Experimental results

When Dy3AlC0.7 (Pm-3m, perovskite) is measured, the unit cell is a = 4.85 Å.

When LiF (Fm-3m, NaCl type, lithium-7 isotope) is measured, the unit cell is a = 4.026 Å.

When NaUF4 (P-6, hexagonal, low-temperature) is measured, the unit cell is a = 6.167 Å, c = 3.77 Å.

When Mg2SiO4 (forsterite) is measured, the unit cell is a = 4.75 Å, b = 10.19 Å, c = 5.98 Å.

When NiFe1.5Al0.5O4 (Fd-3m, powder, spinel) is measured, the unit cell is a = 8.26 Å.

When SrB6 (cP7) is measured, the unit cell is a = 4.2 Å.

When PbS (cubic, 300 K) is measured, the unit cell is a = 5.935 Å.

Researchers measured AmF3 (P-3c1, LaF3 type) and found that its unit cell is a = 7.044 Å, c = 7.225 Å.

Researchers measured SrUO4 (R-3m) and found that its unit cell is a = 3.99 Å, c = 18.37 Å.

Researchers measured Pb2Fe(TeO6)Cl (müllerite, trigonal) and found that its unit cell is a = 5.204 Å, c = 8.965 Å.

Researchers measured SbNbO4 (Pna2_1 setting) and found that its unit cell is a = 5.535 Å, b = 4.904 Å, c = 11.809 Å.

When Nd0.5Ca0.5MnO3 (polycrystal, orthorhombic perovskite) is measured, the unit cell is a = 5.401 Å, b = 7.619 Å, c = 5.385 Å.

Researchers measured Mo2N (tetragonal) and found that its unit cell is a = 4.18 Å, c = 4.02 Å.

When TbMn0.5Fe0.5O3 (powder, orthorhombic perovskite) is measured, the unit cell is a = 5.592 Å, b = 7.59 Å, c = 5.316 Å.

When Nb2O5 (R, 298 K) is measured, the unit cell is a = 12.79 Å, b = 3.826 Å, c = 3.983 Å.

Researchers measured Fe8N (α'', tetragonal, constrained precipitates in α-Fe matrix) and found that its unit cell is a = 5.72 Å, c = 6.292 Å.

When SmRu2Ge2 (I4/mmm, CeAl2Ga2 type) is measured, the unit cell is a = 4.238 Å, c = 9.953 Å.

When Ni6Si2B (P-62m, Fe2P type (C22)) is measured, the unit cell is a = 6.105 Å, c = 2.875 Å.

Researchers measured TbB6 and found that its unit cell is a = 4.101 Å.

Researchers measured ThGe (Fm-3m, NaCl type) and found that its unit cell is a = 6.046 Å.

When TiCr2 (Fd-3m, C15) is measured, the unit cell is a = 6.993 Å.

Researchers measured Co21U2B6 (Fm-3m, Cr23C6 type (tau)) and found that its unit cell is a = 10.62 Å.

Researchers measured GdNi5Ge3 (YNi5Si3 type) and found that its unit cell is a = 19.072 Å, b = 3.88 Å, c = 6.792 Å.

When EuS (Fm-3m, NaCl type) is measured, the unit cell is a = 5.95 Å.